Laboratory data

[lab-measured] CoO (type II): magnetic order = antiferromagnetic
[lab-measured] Sc3In (weak itinerant): magnetic order = ferromagnetic
[lab-measured] FeTe (T (tetragonal), 2D thin layers): magnetic order = antiferromagnetic
[lab-measured] BiFeO3 (bulk, 5 K): magnetic order = antiferromagnetic
[lab-measured] Sr2IrO4 (canted in-plane, weak ferromagnetic moment): magnetic order = antiferromagnetic
[lab-measured] GdAg: magnetic order = antiferromagnetic
[lab-measured] CePt2In7 (coexisting incommensurate and commensurate order): magnetic order = antiferromagnetic
[lab-measured] YCo12B6: magnetic order = ferromagnetic
[lab-measured] La1.2Sr1.8Mn2O7: magnetic order = ferromagnetic
[lab-measured] Sr2FeMoO6 (perovskite, 298 K): magnetic order = ferrimagnetic
[lab-measured] Mn0.61Rh0.39 (polycrystal, γ): magnetic order = antiferromagnetic
[lab-measured] HoMnO3 (hexagonal, noncollinear 120° Mn spin structure): magnetic order = antiferromagnetic
[lab-measured] UIr4Al15 (P42/nmc, NdRh4Al15.4 type): magnetic order = antiferromagnetic
[lab-measured] CoCrFeNi (at 5 K and 50 K; paramagnetic at room temperature): magnetic order = ferromagnetic
[lab-measured] Pd2MnIn (ordered): magnetic order = antiferromagnetic
[lab-measured] Dy3Al5O12 (garnet, noncollinear, multisublattice): magnetic order = antiferromagnetic